When TaC (microhardness) is measured, the Vickers hardness is 1790 kgf/mm².
Researchers measured Fe2O3 (R-3c, corundum structure, microhardness) and found that its Vickers hardness is 1009 kgf/mm².
Researchers measured AlN (ceramic) and found that its Vickers hardness is 1000 kgf/mm².
Researchers measured TaC (fcc) and found that its Vickers hardness is 1550 kgf/mm².
Researchers measured VC (cubic) and found that its Vickers hardness is 2950 kgf/mm².
When Ni (polycrystal, bulk metallurgical metal) is measured, the Vickers hardness is 80 kgf/mm².
Researchers measured GaSb (F-43m, sphalerite, square pyramid indenter) and found that its Vickers hardness is 420 kgf/mm².
Researchers measured NaF (load-corrected true hardness) and found that its Vickers hardness is 62.5 kgf/mm².
When TiC (film, 50 g load, C/Ti ratio 0.8-0.95) is measured, the Vickers hardness is 2775 kgf/mm².
When VN (fcc) is measured, the Vickers hardness is 1520 kgf/mm².
When H2O (polycrystal, ice, glacier ice core, 504 m depth, horizontal section, within grains, 262 K) is measured, the Vickers hardness is 5.1 kgf/mm².
When Ni0.823W0.177 (film, as-electrodeposited, nanocrystalline, 6.8 nm grains) is measured, the Vickers hardness is 558 kgf/mm².